{"formula": "GaP (for S)", "source": "measured", "defect level below the conduction band [meV]": 104}
{"formula": "Ge (Fd-3m, diamond structure, donor, substitutional, for Sb)", "source": "measured", "defect level below the conduction band [meV]": 9.6}
{"formula": "GaN (film, donor, N site, tentative identification, from 1s-2p line, for O, 10 K)", "source": "measured", "defect level below the conduction band [meV]": 35.5}
{"formula": "GaN (P63mc, 2H, donor, shallowest reported, for Si, 300 K)", "source": "measured", "defect level below the conduction band [meV]": 20}
{"formula": "Si (donor, bulk, at about 1e17 cm-3 doping, for Sb)", "source": "measured", "defect level below the conduction band [meV]": 26.4}
{"formula": "Si (donor, isolated neutral P, ionisation energy, for P)", "source": "measured", "defect level below the conduction band [meV]": 45}
{"formula": "GaAs (shallow donor, 1S-2P energy plus calculated 2P binding energy, for Se, 4.2 K)", "source": "measured", "defect level below the conduction band [meV]": 5.789}
{"formula": "Ge (donor, 1s(A1) ground state, for P)", "source": "measured", "defect level below the conduction band [meV]": 12.76}
{"formula": "SiC (6H, donor, hexagonal site, for P)", "source": "measured", "defect level below the conduction band [meV]": 80}
{"formula": "Al0.3Ga0.7As (film, deeper oxygen-related electron trap, acceptor-like, apparent emission activation energy, for O)", "source": "measured", "defect level below the conduction band [meV]": 450}
{"formula": "SiC (P63mc, 4H, donor, cubic site, for N)", "source": "measured", "defect level below the conduction band [meV]": 100}
{"formula": "Si (donor, 1s(A1) ground state, for As)", "source": "measured", "defect level below the conduction band [meV]": 53.7}
{"formula": "Si (donor, neutral, ground state 1s(A1), isolated tetrahedral site, for Bi, 10 K)", "source": "measured", "defect level below the conduction band [meV]": 71}
{"formula": "ZnO (shallow donor D1, for H)", "source": "measured", "defect level below the conduction band [meV]": 35}
{"formula": "GaAs (+/0 transition, undoped, from temperature-dependent Fermi level, for As vacancy)", "source": "measured", "defect level below the conduction band [meV]": 100}
{"formula": "Si (for N)", "source": "measured", "defect level below the conduction band [meV]": 45}
{"formula": "GaAs (donor, for Se)", "source": "measured", "defect level below the conduction band [meV]": 5.8}
{"formula": "SiC (R3m, 15R, donor, deeper level (ED2), for N)", "source": "measured", "defect level below the conduction band [meV]": 111}
{"formula": "CdTe (shallow donor, Cd site, 1s ground state, for Al)", "source": "measured", "defect level below the conduction band [meV]": 14}
{"formula": "GaAs (donor, Ga site, for Ge)", "source": "measured", "defect level below the conduction band [meV]": 5.88}
{"formula": "In2O3 (shallow muonium donor, activation energy from ionisation fit, for Mu)", "source": "measured", "defect level below the conduction band [meV]": 47}
{"formula": "ZnSe (donor, cation site, for In)", "source": "measured", "defect level below the conduction band [meV]": 29}
{"formula": "Si (double donor, singly ionized Te+ (A-center), excited-state offset from effective-mass theory added, for Te, 77 K)", "source": "measured", "defect level below the conduction band [meV]": 410.6}
{"formula": "Ge (donor, ground state (lowest 1S level), for As)", "source": "measured", "defect level below the conduction band [meV]": 14.17}
{"formula": "CuInSe2 (film, donor, tentative assignment, RF-sputtered on GaAs (001), for In on Cu antisite)", "source": "measured", "defect level below the conduction band [meV]": 21}
{"formula": "Si (donor, for Sb)", "source": "measured", "defect level below the conduction band [meV]": 42.51}
{"formula": "Al0.15Ga0.85As (film, shallower oxygen-related electron trap, apparent emission activation energy, for O)", "source": "measured", "defect level below the conduction band [meV]": 300}
{"formula": "Si (electron trap, four-fold coordinated (FFC) configuration, for trivacancy)", "source": "measured", "defect level below the conduction band [meV]": 75}
{"formula": "GaAs (shallow donor, 1S-2P energy plus calculated 2P binding energy, for C, 4.2 K)", "source": "measured", "defect level below the conduction band [meV]": 5.913}
{"formula": "Ge (donor, for Sb)", "source": "measured", "defect level below the conduction band [meV]": 10.19}
{"formula": "Pb0.90Ge0.10Te (approximate, about 3 at.% Cr, n-type, for Cr)", "source": "measured", "defect level below the conduction band [meV]": 7}
{"formula": "GaAs (film, EL2 electron trap, apparent activation energy with T^2 correction, MOVPE, for As antisite)", "source": "measured", "defect level below the conduction band [meV]": 785}